Reported measurements

composition	refractive index (experimental)
Na0.4Ca0.6Al1.6Si2.4O8 (at 589 nm, labradorite, least principal value)	1.56
(NH4)2H2P2O7 (P21/c, at 589 nm, γ, monoclinic, middle principal value)	1.521
Al4(SO4)(OH)10(H2O)5 (at 589 nm, felsöbányaite, least principal value)	1.516
MgAl2O4 (Fd-3m, at 1529.58 nm, spinel)	1.6947
CaH4(PO4)2 (at 589 nm, least principal value)	1.548
LiNbO3 (at 1600 nm, in the basal plane, 298 K)	2.2139
PbZr0.52Ti0.48O3 (film, 0.5 wt% Nb2O5 added, thickness above 0.35 um, 298 K)	2.5
Ca5(PO4)3F (P63/m, at 589 nm, fluorapatite, natural Durango crystal, minor Na, rare-earth, Cl; sodium light presumed, in the basal plane)	1.6362
K2S2O8 (P1, at 589 nm, K4_1 type, greatest principal value)	1.5657
Y3Al5O12 (at 550 nm)	1.85
Al6Si2O13 (median index)	1.64
NaNO2 (at 1064 nm, orthorhombic, middle principal value)	1.4029
SiO2 (at 260 nm, quartz, along c)	1.61
SiO2 (amorphous, film, CVD from SiH4 + O2 at 450 C)	1.44
Cs2Fe(SO4)2(H2O)6 (at 589 nm, greatest principal value, 298 K)	1.5094
Ca2SiO4 (at 589 nm, γ, greatest principal value)	1.654